Researchers measured Tl5Te3 (conductivity, 320 K) and found that its resistivity is 370.4 μΩ cm.
Researchers measured Pd and found that its resistivity is 10.6 μΩ cm.